Values from experiment

Pa (α, value at 4 K subtracted, 300 K) | measured | resistivity 18 μΩ cm
Cu (pure bulk, 300 K) | measured | resistivity 1.725 μΩ cm